Q: What unit cell has been measured for Ca5(SiO4)2CO3 (paraspurrite)?
A: a = 10.473 Å, b = 6.706 Å, c = 27.78 Å.

Task: give the experimental result for CdAl2O4 (R-3).
Answer: unit cell a = 14.212 Å, c = 9.581 Å